- Ge6Sb2Te9 (trigonal, 90 K): unit cell (measured) a = 4.176 Å, c = 93.396 Å
- Rb3Sb (P63/mmc, Na3As type): unit cell (measured) a = 6.283 Å, c = 11.18 Å